Measured properties

By experiment, one obtains for RbI (Fm-3m, rocksalt, 293 K) a linear thermal expansion coefficient of 39 10⁻⁶/K.
By experiment, one obtains for Y3Al5O12 (garnet) a linear thermal expansion coefficient of 9.1 10⁻⁶/K.